Reported measurements

- GeSe (along a, 298 K): static permittivity (experimental) 21.9
- KClO3 (at about 25 MHz): static permittivity (experimental) 6.16
- PbZn0.3067Nb0.6133Ti0.08O3 (perovskite, constant stress, poled along pseudocubic [001], along [001]): static permittivity (experimental) 7000
- HfO2 (film, ALD at 225 C on Si-H terminated Si, annealed at 350 C in N2/H2; may include interface layer): static permittivity (experimental) 12.3
- Al2O3 (film, about 12 nm ALD film grown at 250 C on NO2-TMA functionalised graphene): static permittivity (experimental) 7.5
- SiO2 (amorphous, film, deposited): static permittivity (experimental) 4
- Al2O3 (R-3c, sapphire, microwave, about 10 GHz, along c): static permittivity (experimental) 11.4
- Ta2O5 (film, typical approximate value): static permittivity (experimental) 25
- TiO2 (P42/mnm, rutile, mean over directions): static permittivity (experimental) 114
- ZnO (300 K): static permittivity (experimental) 8.5
- HIO3 (α, neither constant stress nor constant strain, along a): static permittivity (experimental) 7.5
- Ti0.95Zr0.05O2 (P42/mnm, ceramic, rutile, microwave frequency, 89% dense): static permittivity (experimental) 101
- Ba2Sr3Ta4O15 (ceramic, microwave): static permittivity (experimental) 35.2
- InSb (zincblende, 298 K): static permittivity (experimental) 17.7
- ZnO (in the basal plane): static permittivity (experimental) 9.2
- Dy2BaCuO5 (ceramic, microwave frequency): static permittivity (experimental) 14.9
- TiO2 (I41/amd, anatase): static permittivity (experimental) 31
- Al2O3 (ceramic, at 912 MHz, sintered, density 3.85 g/cm3, 1703 K): static permittivity (experimental) 11.54
- ZnO (clamped, in the basal plane): static permittivity (experimental) 8.15
- NaBa2Nb5O15 (tetragonal, small-signal, along a, 298 K): static permittivity (experimental) 242
- BaLa4Ti4O15 (ceramic, at microwave frequency): static permittivity (experimental) 46
- BaTi0.95Fe0.05O3 (ceramic, at 4 GHz, oxygen deficient): static permittivity (experimental) 82.1
- Ca(Fe0.5Nb0.5)O3 (ceramic, perovskite, microwave frequency): static permittivity (experimental) 40
- Al2O3 (ceramic, 99.9% purity, at 1 MHz): static permittivity (experimental) 10.1